Cu (for Ni) | experimental | activation energy of diffusion 2.5118 eV
W (Im-3m, bcc, self-diffusion, component assigned to divacancy mechanism, for W) | experimental | activation energy of diffusion 7.25 eV
Si (for O, 973 to 1523 K) | experimental | activation energy of diffusion 2.44 eV
Ti (α, for Xe, 673 to 1073 K) | experimental | activation energy of diffusion 2.0078 eV
NiO (bulk (lattice) diffusion, for O) | experimental | activation energy of diffusion 5.6 eV
GaAs (2e+18 carriers per cm³, n-type, for Sn) | experimental | activation energy of diffusion 1.9 eV
ZrSiO4 (I41/amd, zircon, for U, in the basal plane, 1673 to 1923 K) | experimental | activation energy of diffusion 7.2416 eV
PbSe (film, p-type epitaxial film, atomic hydrogen, for H) | experimental | activation energy of diffusion 0.4 eV
AgCl (Fm-3m, NaCl type, for Cl, 573 to 673 K) | experimental | activation energy of diffusion 1.61 eV
Sb (for Sb, along c) | experimental | activation energy of diffusion 2.0815 eV
Ni (for Mo) | experimental | activation energy of diffusion 2.98 eV
Au0.49Zn0.51 (β', for Zn, 701 to 923 K) | experimental | activation energy of diffusion 1.193 eV